Laboratory data

composition	heat capacity (lab-measured) [J/(mol K)]
Zn (commercial zinc, about 0.1% Pb)	25.7
S (297 K)	22.4
KCl (polycrystal, press-forged, lightly Rb-doped)	48.2
AgO (298 K)	44
TiO2 (303 K)	57
MgO (293 K)	39.4
Mg2SiO4 (forsterite, 298 K)	118
Y	25.7
UO2	63.58
S (amorphous, mean over 0-53 C, insoluble amorphous S, 273 to 326 K)	25.52
Sc (hexagonal)	25.52
Au (mean over temperature range, 291 to 372 K)	25